Reported measurements

formula	bond length (experimental) [Å]
Cs2Mo6Te6 (P63/m, Tl2Mo6Se6 type, shortest of the cation-chalcogen distances, for Cs-Te)	3.795